Laboratory data

Q: What thermal conductivity has been measured for C (Fd-3m, diamond, approximate value, 298 K)?
A: 2000 W/(m K).

Task: give the experimental result for In.
Answer: thermal conductivity 77.9 W/(m K)

Task: give the experimental result for Sn (body-centred tetragonal, 293 K).
Answer: thermal conductivity 66.9 W/(m K)

Task: give the experimental result for Pb0.85Sn0.15Se (6.2e+19 carriers per cm³, n-type, total, 300 K).
Answer: thermal conductivity 3.5 W/(m K)

Task: give the experimental result for Yb0.12Y2.88Al5O12 (298 K).
Answer: thermal conductivity 8.2 W/(m K)

Task: give the experimental result for Sn19.3Cu1.7Zn3P19.9I8 (Pm-3n, type-I clathrate, 300 K).
Answer: thermal conductivity 0.84 W/(m K)

Q: What thermal conductivity has been measured for Mg3Sb2 (lattice part, p-type, approximate, 300 K)?
A: 1.4 W/(m K).

Task: give the experimental result for PbS (galena, average of literature measurements, mostly 20-35 C, 298 K).
Answer: thermal conductivity 2.5 W/(m K)